KMnF3 (cubic perovskite, grown from KCl melt, fit above 100 K) by measurement -> Curie-Weiss temperature -204 K
Bi1.711Fe1.121Nb1.101O7 (Fd-3m, pyrochlore, Curie-Weiss behaviour above 150 K) by measurement -> Curie-Weiss temperature -278 K
NpRh2Sn (Pnma, polycrystal, Fe3C type, 8% Np/Rh antisite disorder, as-cast) by measurement -> Curie-Weiss temperature -29 K
NpS (Fm-3m, NaCl type) by measurement -> Curie-Weiss temperature -150 K
PrNi2B2C (average over directions, fit 100-300 K) by measurement -> Curie-Weiss temperature -44 K
MnSiO3 (triclinic) by measurement -> Curie-Weiss temperature -45 K
La2NiO4 (approximate, high-temperature Curie-Weiss fit) by measurement -> Curie-Weiss temperature -500 K
Bi0.18Ca0.82MnO3 (perovskite, fit above charge-ordering temperature) by measurement -> Curie-Weiss temperature 158 K
EuO (Fm-3m, rocksalt) by measurement -> Curie-Weiss temperature 79 K
UOTe (P4/nmm) by measurement -> Curie-Weiss temperature -56 K
HoAl1.55Ni0.45 by measurement -> Curie-Weiss temperature 17 K
K2VF5 by measurement -> Curie-Weiss temperature -75 K